Researchers measured Ag0.65Au0.35 (for Au, 903 to 1283 K) and found that its activation energy of diffusion is 195 kJ/mol.

When Tl (α, hexagonal, for Tl, in the basal plane, 420 to 500 K) is measured, the activation energy of diffusion is 95 kJ/mol.

When Pu (Im-3m, ε, for Pu, 765 to 886 K) is measured, the activation energy of diffusion is 67 kJ/mol.

When Fe (α, for Fe) is measured, the activation energy of diffusion is 250 kJ/mol.